Experiments find that Al5BO9 (mean over Al3 site AlO5 polyhedron, for Al-O, 298 K) has a bond length of 1.8822 Å.
Experiments find that DyBa2Cu3O7 (Pmmm, orthorhombic, Cu(1)-O(1) bond, for Cu-O) has a bond length of 1.838 Å.
Experiment gives Mo3S7Cl4 (mean S-S distance within S2 groups, for S-S) a bond length of 2.03 Å.
Experiment gives TiO2 (P42/mnm, rutile, two longer bonds of octahedron, for Ti-O) a bond length of 1.99 Å.